Reported measurements

composition, source, Poisson's ratio
"Ni80P20 (amorphous, film, nu12, in-plane, electroless film, in the basal plane, 303 K)", experimental, 0.41
SrTiO3, experimental, 0.24
Ca (α (fcc)), experimental, 0.31
"TiO2 (P42/mnm, ceramic, rutile, fully dense sintered)", experimental, 0.27
"Ba8Al15Si31 (sample B, density 3.296 g/cm3, 298 K)", experimental, 0.248
"Mo (polycrystal, commercially pure, 298 K)", experimental, 0.32
"MgO (ceramic, typical, dense ceramic)", experimental, 0.21
La, experimental, 0.288
"Al2O3 (isotropic average from single-crystal constants, 1800 K)", experimental, 0.259
"Co79Al10W11 (Pm-3m, L12, Hill average of measured single-crystal constants, 5 K)", experimental, 0.289
SiC (α), experimental, 0.16
"Bi0.475Na0.4425K0.025Li0.0075Ba0.05TiO3 (ceramic, poled)", experimental, 0.278